{"formula": "Be2SiO4 (at 589 nm, phenacite, along c)", "source": "measured", "refractive index": 1.67}
{"formula": "NaAlSi3O8 (at 589 nm, albite, average index)", "source": "measured", "refractive index": 1.53}
{"formula": "GaSe0.88S0.12 (at 1547 nm)", "source": "measured", "refractive index": 2.733}
{"formula": "GaSe (at 3390 nm, along c)", "source": "measured", "refractive index": 2.462}
{"formula": "ZnSiAs2 (I-42d, at 10000 nm, along c)", "source": "measured", "refractive index": 3.2074}
{"formula": "Zn3(PO4)2(H2O)4 (at 589 nm, hopeite, middle principal value)", "source": "measured", "refractive index": 1.591}
{"formula": "ZnS (P63mc, at 589 nm, wurtzite)", "source": "measured", "refractive index": 2.35}
{"formula": "Co(ClO4)2(H2O)6 (at 589 nm, in the basal plane)", "source": "measured", "refractive index": 1.51}